Experimental results

composition	density (lab-measured) [g/cm³]
Na22K(SO4)9(CO3)2Cl (hanksite)	2.56